composition	thermal conductivity (experimental) [W/(m K)]
TaN (ε, hexagonal)	8.31
Ba8Ga10Al6Sn30 (I-43m, clathrate-VIII, 298 K)	0.72
CoSb3 (skutterudite, lattice part, 298 K)	10
Pt0.44Rh0.56 (1000 K)	69.2